{"formula": "TiO2 (P42/mnm, (100) face, rutile, 300 gf load, chemically polished surface)", "source": "measured", "Vickers hardness [GPa]": 8.7}